Task: give the experimental result for Ti2GaN (MAX 211).
Answer: bulk modulus 189 GPa

Task: give the experimental result for Tc.
Answer: bulk modulus 281 GPa

Task: give the experimental result for Pb0.2832Tl0.7168 (300 K).
Answer: bulk modulus 38.8 GPa

Q: What bulk modulus has been measured for Xe (hcp)?
A: 4.3 GPa.

Task: give the experimental result for Al2O3 (polycrystal average from single-crystal values, 298 K).
Answer: bulk modulus 251 GPa

Q: What bulk modulus has been measured for Al (extrapolated to 0 K, 0 K)?
A: 80.93 GPa.

Task: give the experimental result for CsBr (adiabatic, from single-crystal elastic constants, 298 K).
Answer: bulk modulus 15.8 GPa

Task: give the experimental result for Ce (Fm-3m, γ, fcc, 300 K).
Answer: bulk modulus 21.5 GPa

Q: What bulk modulus has been measured for MgAl2O4 (Fd-3m, spinel, adiabatic, 298 K)?
A: 196.7 GPa.

Q: What bulk modulus has been measured for Al2SiO5 (P-1, powder, kyanite, isothermal, Birch-Murnaghan fit with pressure derivative 2.4, poorly constrained)?
A: 189 GPa.

Q: What bulk modulus has been measured for Mg1.8Fe0.2SiO4 (olivine, adiabatic, isotropic average, 300 K)?
A: 129.3 GPa.

Task: give the experimental result for Tm (P63/mmc, hcp, 300 K).
Answer: bulk modulus 44.5 GPa

Q: What bulk modulus has been measured for Al (fcc, extrapolated to 0 K, 0 K)?
A: 79 GPa.

Q: What bulk modulus has been measured for NaCl (Fm-3m, rock salt, isothermal, 300 K)?
A: 23.88 GPa.

Task: give the experimental result for Te0.14Se0.86 (amorphous).
Answer: bulk modulus 9.97 GPa

Q: What bulk modulus has been measured for Be (hexagonal, Reuss value from single-crystal elastic constants, 300 K)?
A: 114.3 GPa.

Task: give the experimental result for Cu (Fm-3m, fcc, 300 K).
Answer: bulk modulus 137.1 GPa

Q: What bulk modulus has been measured for CaSO4 (anhydrite)?
A: 56 GPa.

Task: give the experimental result for Kr (solid, 4 K).
Answer: bulk modulus 3.34 GPa

Q: What bulk modulus has been measured for MgSiO3 (orthorhombic, adiabatic, Hill average from single-crystal constants, 298 K)?
A: 107.79 GPa.

Q: What bulk modulus has been measured for CoO (Fm-3m, halite, isothermal, 298 K)?
A: 191 GPa.

Q: What bulk modulus has been measured for CaO (Fm-3m, lime, adiabatic, 298 K)?
A: 112 GPa.

Task: give the experimental result for Pb (298 K).
Answer: bulk modulus 44 GPa

Task: give the experimental result for Mg2SiO4 (wadsleyite (beta), anhydrous, adiabatic).
Answer: bulk modulus 174 GPa